Reported measurements

compound	saturation moment per atom (measured) [μB]
MnAu4 (I4/m, Ni4Mo type, ordered state, 0 K)	0.83
Mn2VAl (Fm-3m, L21, 5 K)	0.485
CeCo12B6 (R-3m, SrNi12B6 type, 4.2 K)	0.284
Y2Ni17	0.259
Cu2MnAl (Fm-3m, Heusler, ordered, 298 K)	0.8
Pd2MnSn (ground state)	1.05
Ni (at absolute zero, 0 K)	0.6
Fe2CrAl (Fm-3m, L2_1)	0.417
Co2CrAl (film, Heusler, epitaxial film, low temperature)	0.325
Co2VGa (Fm-3m, L2_1 Heusler)	0.48
Pd3Fe (disordered, extrapolated to 0 K and infinite field, 0 K)	0.95
Fe3O4 (magnetite, inverse spinel)	0.6
Fe0.84Cr0.16 (Im-3m, ferrite (bcc))	1.9
Fe1.2Co0.8P	0.667
Ba3Cu2Fe24O41 (Z-type hexaferrite)	0.389
GdFe5 (hexagonal)	0.833
Co (saturation, low temperature)	1.72
Ni (fcc, approximate value)	0.6
Ni0.7Fe2.3O4 (from saturation magnetisation at 10 K, 10 K)	0.4026
CoMn2O4 (spinel, 4 K)	0.014
Eu3Fe5O12 (garnet, 0 K)	0.139
TbFe0.4Mn1.6 (Fd-3m, powder, C15 (MgCu2 type), 4.2 K)	2.19
ZrZn2	0.04
NiFe2O4	0.317